Experimental results

- GaAs (drift, 300 K): hole mobility (measured) 340 cm²/(V s)
- GaAs0.99Sb0.01 (film, vapour-grown single-crystal epitaxial film, 77 K): hole mobility (measured) 400 cm²/(V s)
- La0.9Mg0.1CuOSe (P4/nmm, film, 2e+20 carriers per cm³, epitaxial, degenerate p-type, 298 K): hole mobility (measured) 4 cm²/(V s)
- SiC (P63mc, 6H, 300 K): hole mobility (measured) 100 cm²/(V s)
- PbSe (2.7e+19 carriers per cm³, p-type, doped with 0.17 at% Na and 0.61 at% Cl, Hall, 300 K): hole mobility (measured) 276 cm²/(V s)
- GaN (film, 1e+14 carriers per cm³, cubic, p-type, not intentionally doped, Hall, 298 K): hole mobility (measured) 150 cm²/(V s)
- KNbO3 (trap-limited, photoexcited holes, unreduced, 1000 at. ppm Fe-doped, 298 K): hole mobility (measured) 0.006 cm²/(V s)
- Sn (gray tin, 293 K): hole mobility (measured) 1000 cm²/(V s)
- SiC (6H): hole mobility (measured) 75 cm²/(V s)
- SnTe (Fm-3m, cubic, second valence band): hole mobility (measured) 50 cm²/(V s)
- ZnSe (3e+15 carriers per cm³, p-type, Li-doped, Hall, 298 K): hole mobility (measured) 20 cm²/(V s)
- PbTe (p-type, 300 K): hole mobility (measured) 840 cm²/(V s)